Values from experiment

Cu (from elastic constants, T to 0 K, elastic) | measured | Debye temperature 344 K
Ga (from specific heat at half the Dulong-Petit value, calorimetric) | measured | Debye temperature 240 K
CoO (elastic, 298 K) | measured | Debye temperature 513 K
Fe (from T^3 term below 20 K, calorimetric) | measured | Debye temperature 462 K
FeSe2 (measured at about half the Debye temperature) | measured | Debye temperature 366 K
Au (low temperature, calorimetric) | measured | Debye temperature 164 K
LiF (approximate, minimum of temperature-dependent Debye temperature, 60 K) | measured | Debye temperature 610 K
TlBr0.46I0.54 (Pm-3m, CsCl type, diffraction, 298 K) | measured | Debye temperature 90 K
Sn (from measured elastic constants, elastic) | measured | Debye temperature 202 K
Cd85.7Yb14.3 (1/1 approximant) | measured | Debye temperature 144 K
AgGaSe2 (I-42d, chalcopyrite) | measured | Debye temperature 156 K
Zn (in the basal plane, diffraction) | measured | Debye temperature 254 K
Ar (solid, low temperature limit, calorimetric) | measured | Debye temperature 92 K
Zn (P63/mmc, hcp) | measured | Debye temperature 200 K
SiO2 (amorphous, low-temperature limit, elastic) | measured | Debye temperature 495 K
Cs (from heat capacity at T near half the Debye temperature, calorimetric) | measured | Debye temperature 45 K